formula	heat capacity (lab-measured) [J/(mol K)]
Pt (Fm-3m)	25.87